Values from experiment

ClNO (solid) was studied experimentally, and its heat of fusion equals 1.4 kcal/mol.
PrSn3 (Pm-3m, AuCu3 type) was studied experimentally, and its heat of fusion equals 18 kcal/mol.
As measured, NaFeCl4 is found to have a heat of fusion of 4.3 kcal/mol.
Na2SO4(H2O)10 was studied experimentally, and its heat of fusion equals 18 kcal/mol.
H2Te was studied experimentally, and its heat of fusion equals 0.97 kcal/mol.
As measured, DyCl3 is found to have a heat of fusion of 6.1 kcal/mol.